Measured properties

formula & method & magnetic order \\
\hline
Gd2NiGe3 (P6/mmm, polycrystal, AlB2-derived hexagonal) & experiment & antiferromagnetic \\
YFeO3 (orthorhombic distorted perovskite, Fe spins slightly canted, weak ferromagnetism) & experiment & antiferromagnetic \\